- Hg0.8Cd0.2Te (77 K): static permittivity (experimental) 18.1
- P (black, E parallel to x axis in cleavage plane, reflectivity extrapolated to zero frequency, along x, 15 K): static permittivity (experimental) 14.8
- BaTiO3 (film, at 1 GHz, undoped, loss tangent 0.42): static permittivity (experimental) 593
- ZnO (film, at 100 kHz, sputtered at 5 mTorr, defective film): static permittivity (experimental) 9.6
- SiO2 (amorphous, at 8600 MHz, high-hydroxyl low-alkali silica, 573 K): static permittivity (experimental) 3.78
- InP (zincblende, 298 K): static permittivity (experimental) 12.4
- NaNO3 (at 0.2 MHz, 292 K): static permittivity (experimental) 6.85
- LaAlO3 (rhombohedral, microwave frequencies): static permittivity (experimental) 24